Researchers measured Ir (1173 K) and found that its Young's modulus is 430 GPa.

When Al (film, approximate) is measured, the Young's modulus is 70 GPa.